Measured properties

When Fe2C (η, 298 K) is measured, the unit cell is a = 4.704 Å, b = 4.318 Å, c = 2.83 Å. When LiBiO3 (powder, orthorhombic, LiSbO3 type) is measured, the unit cell is a = 8.828 Å, b = 4.913 Å, c = 10.691 Å. When PuP (Fm-3m, rocksalt, in equilibrium with phosphorus) is measured, the unit cell is a = 5.644 Å. When GdAg2 (I4/mmm, C11 type) is measured, the unit cell is a = 3.726 Å. Researchers measured Na8(AlGeO4)6Cl2 (sodalite) and found that its unit cell is a = 9.044 Å. When Nd (hexagonal ABAC) is measured, the unit cell is a = 3.66 Å. When Al7Cu16Zr6H3 (Fm-3m, powder, Cu16Mg6Si7 type) is measured, the unit cell is a = 11.952 Å. When NbC (fcc, stoichiometric) is measured, the unit cell is a = 4.47 Å.